Laboratory data

compound, source, Young's modulus [GPa]
"U (polycrystal, α, swaged and annealed, 298 K)", measured, 201
"BeO (ceramic, 99.5% pure)", measured, 345
"Re (P63/mmc, hcp, 298 K)", measured, 470
"TiZrHfNbTa (polycrystal, as-cast, arc-melted)", measured, 103
"C (pyrolytic carbon, typical value, varies with heat treatment)", measured, 35
"Nb (Im-3m, bcc)", measured, 103.4
"LiNbO3 (1/s11E, constant field, along a)", measured, 173
Au (cold worked), measured, 82.7
"Nb (Im-3m, bcc)", measured, 111
"Y3Fe5O12 (garnet, Hill average of single-crystal stiffnesses, 296 K)", measured, 201.7
WC, measured, 732
"Cr (polycrystal, bcc, swaged arc-cast electrolytic metal, recrystallized at 1200 C, 573 K)", measured, 290